InP (direct, 300 K) | experimental | band gap 1.35 eV
Cs2HgSn3Se8 (orthorhombic) | experimental | band gap 1.96 eV
SrNbO2N | experimental | band gap 1.8 eV
InP (direct, at zone centre, estimated for 0 K, 0 K) | experimental | band gap 1.42 eV
CuInSe2 (film, solar cell absorber, spectral response cutoff) | experimental | band gap 1.04 eV
Gd2Cl3 (electrical conductivity) | experimental | band gap 1.1 eV
CdS (wurtzite) | experimental | band gap 2.47 eV
Sn3O4 (approximate value) | experimental | band gap 2.9 eV